Values from experiment

Q: What superconducting temperature has been measured for Ga (film)?
A: 7.2 K.

Task: give the experimental result for Tl2Ba2CaCu1.88Co0.12O8 (ceramic, Tl-2212, nominal cations).
Answer: superconducting temperature 87 K

Q: What superconducting temperature has been measured for Mo0.75Re0.25?
A: 10.5 K.

Task: give the experimental result for Tl2Ba2CaCu2O8 (film, epitaxial, MOCVD precursor annealed in Tl2O).
Answer: superconducting temperature 105 K

Task: give the experimental result for BiPd.
Answer: superconducting temperature 3.7 K

Task: give the experimental result for Nd1.85Ce0.15CuO4 (heat-treated in reducing atmosphere, approximate value).
Answer: superconducting temperature 27 K

Q: What superconducting temperature has been measured for BaPb0.73Bi0.27O3 (perovskite)?
A: 13 K.

Q: What superconducting temperature has been measured for Cu2.5Mo6Se8 (low-temperature modification, approximate composition)?
A: 2 K.